Values from experiment

[measured] Cu2FeSnS4 (I-42m, stannite): unit cell = a = 5.45 Å, c = 10.75 Å
[measured] CoS2 (cP12): unit cell = a = 5.53 Å
[measured] Ag2.1In3.3Te6 (I-42d, polycrystal, chalcopyrite): unit cell = a = 6.36 Å, c = 12.5 Å
[measured] Lu2WO6: unit cell = a = 11.21 Å, b = 5.26 Å, c = 7.5 Å
[measured] TlBr (cubic, 298 K): unit cell = a = 3.99 Å
[measured] KMn8O16 (I4/m, cryptomelane (tetragonal)): unit cell = a = 9.87 Å, c = 2.87 Å
[measured] Mn2SiO4 (tephroite, Pmnb setting): unit cell = a = 6.26 Å, b = 10.6 Å, c = 4.9 Å
[measured] Ni3Sb (TiCu3 type, orthorhombic): unit cell = a = 5.34 Å